Reported measurements

| formula | zone-centre LO phonon [cm⁻¹], lab-measured |
|---|---|
| ZnO (P63mc, film, wurtzite, E1, film on quartz with residual stress) | 581 |
| LiF | 665 |
| ZnS0.597Se0.403 (upper of two LO modes) | 336 |
| MgO (cubic) | 725 |
| SiC (P63mc, wurtzite, E1 (E perpendicular to c)) | 962 |
| BaF2 (fluorite) | 319 |
| ZnTe (cubic) | 206 |
| CaF2 (fluorite) | 473 |
| PbS (Fm-3m, NaCl type, 300 K) | 212 |
| GaN (wurtzite, E1, extrapolated to 0 K, 0 K) | 745 |
| BN (polycrystal, cubic) | 1305 |
| Ge | 302.6 |